Values from experiment

composition	cohesive energy (lab-measured) [eV per atom]
N (solid, at 298.15 K or melting point, whichever is lower)	4.94
Au (sublimation enthalpy to monatomic gas, 298 K)	3.82
Tc	6.73
Mo (sublimation energy)	6.83
TiCl3	3.93
Si (Fd-3m, diamond)	4.55
C (graphite)	7.41
Ru	6.25